Experiments find that Fe2B(PO4)3 (hexagonal) has a unit cell of c = 7.409 Å. Experiments find that Sr(In0.5Os0.5)O3 (Fm-3m, (NH4)3FeF6 type) has a unit cell of a = 8.06 Å. Experiment gives CuZn2 (danbaite, cubic) a unit cell of a = 7.761 Å. Experiment gives Pb(Fe0.5Nb0.5)O3 a unit cell of a = 4.017 Å. Experiments find that ErNi2Al3 (HoNi2.6Ga2.4 type) has a unit cell of a = 9.01 Å, c = 4.049 Å. Experiments find that PdAg2S (kravtsovite, orthorhombic) has a unit cell of a = 7.984 Å, b = 5.926 Å, c = 5.745 Å. Experiment gives Fe (Fm-3m, γ (fcc)) a unit cell of a = 3.63 Å. Experiment gives TiN (film, out-of-plane, MBE film on MgO(001), along [001]) a unit cell of a = 4.25 Å. Experiments find that CsSeH (CsCl type) has a unit cell of a = 4.44 Å. Experiment gives K2HfBr6 (Fm-3m, K2PtCl6 type) a unit cell of a = 10.58 Å. Experiment gives SiC (R3m, 33R) a unit cell of a = 3.08 Å, c = 83.1 Å. Experiment gives CaAl2Si6O16(H2O)4 (yugawaralite) a unit cell of a = 6.724 Å. Experiments find that Ho2Si3O3N4 (P-421m) has a unit cell of a = 7.59 Å, c = 4.92 Å. Experiments find that NH4IO3 (III, 293 K) has a unit cell of a = 6.403 Å, b = 9.168 Å. Experiments find that Ag2HgI4 (α, zincblende type) has a unit cell of a = 6.396 Å. Experiments find that TiO2 (P42/mnm, rutile) has a unit cell of a = 4.594 Å, c = 2.962 Å.